Laboratory data

compound & method & monoclinic angle β [°] \\
\hline
Tb2O2SO4 (powder) & experiment & 107.27 \\
Y0.95Tb0.05Ta0.8Nb0.2O4 (powder, M' monoclinic) & experiment & 96.43 \\
La2CoIrO6 (double perovskite) & experiment & 89.98 \\
CaCuAlSi2O6(OH)3 (papagoite) & experiment & 100.6 \\